Values from experiment

In the laboratory, Fe0.9Ni0.1 (polycrystal, chemical interdiffusion coefficient, for Ni, 1193 to 1573 K) shows a diffusion prefactor D0 of 0.048 cm²/s.
According to lab measurements, Ti (Im-3m, β (bcc), straight-line Arrhenius fit, for Nb) has a diffusion prefactor D0 of 0.00029 cm²/s.
In the laboratory, Pb (fcc, for Pb) shows a diffusion prefactor D0 of 0.28 cm²/s.
According to lab measurements, Ag0.957Ge0.043 (polycrystal, for Ag, 973 to 1123 K) has a diffusion prefactor D0 of 1.9 cm²/s.
According to lab measurements, Ge (for He) has a diffusion prefactor D0 of 0.0065 cm²/s.
In the laboratory, Si0.75Ge0.25 (for Ge, 1143 to 1498 K) shows a diffusion prefactor D0 of 3020 cm²/s.
According to lab measurements, Tl (beta, for Tl, 513 to 573 K) has a diffusion prefactor D0 of 0.42 cm²/s.
In the laboratory, Pb (for Sn, 510 to 560 K) shows a diffusion prefactor D0 of 0.16 cm²/s.